Values from experiment

compound, source, saturation moment per atom [μB]
"Gd2Co14B (at 2 T, 4.2 K)", experimental, 0.365
"YFe10Cr2 (I4/mmm, ThMn12 type, 293 K)", experimental, 1.15
"La0.6Sr0.4MnO3 (film, 100 nm epitaxial film on SrTiO3 (001), strained, 5 K)", experimental, 0.7
"Mn3.9Ga0.1N (Pm-3m, perovskite, 0 K)", experimental, 0.166
"Tm (hexagonal, net moment, four layers up three down)", experimental, 1
EuS, experimental, 3.4
"Sr2FeMoO6 (film, approximate, pulsed laser deposited on Ba0.4Sr0.6TiO3-buffered SrTiO3)", experimental, 0.32
"Mg1.5FeTi0.5O4 (Fd-3m, polycrystal, spinel, slowly cooled)", experimental, 0.126
"Fe97N3 (α, 0 K)", experimental, 2.13
"MgFe2O4 (Fd-3m, ceramic, spinel, slowly cooled at 10 C/h, 0 K)", experimental, 0.103
Sc3In, experimental, 0.0413
Y2Fe17 (4.2 K), experimental, 1.85
"La0.4Eu0.3Ba0.3MnO3 (R-3c, polycrystal, rhombohedral)", experimental, 0.756
"Co2HfSn (Fm-3m, L2_1)", experimental, 0.388
Fe0.977Sn0.023 (extrapolated to 0 K), experimental, 2.18
Gd3Fe5O12 (0 K), experimental, 0.8
"Co2MnSi (film, maximum value, V buffer, annealed near 400 C)", experimental, 1.18
"La0.992Mn0.992O3 (Pnma, orthorhombic perovskite, mixed ferromagnetic and antiferromagnetic order, extrapolated to zero field, 5 K)", experimental, 0.14
Co (from low-temperature saturation magnetisation), experimental, 1.72
"Fe60Pt20Si12B8 (amorphous, total moment divided by Fe atoms, 4.2 K)", experimental, 1.7
"Tb3Fe27.2V1.8H5.2 (C2/m, powder, 298 K)", experimental, 0.868
"NiFe2O4 (annealed, extrapolated to 0 K)", experimental, 0.327
"Au4V (at 44 kOe, ordered by annealing under compression, 4.2 K)", experimental, 0.166
"Y2Fe14B (tetragonal, 300 K)", experimental, 1.64
"GdNi1.05Al0.95 (P-62m, Fe2P type)", experimental, 2.12
Ho, experimental, 10.3
"Co2MnSi (film, 100 nm film on V, annealed at 375 C, maximum value)", experimental, 1.18
"Fe2CrO4 (spinel, 4 K)", experimental, 0.343
"Co2MnSi (film, Heusler, epitaxial film)", experimental, 1.25
"MnNiSi (powder, orthorhombic Co2P type)", experimental, 0.837
"CoCr2O4 (spinel, at 7.4 kG, 4.2 K)", experimental, 0.029
Ti0.95V0.05O2 (printed per V atom; magnetism possibly defect-related), experimental, 0.07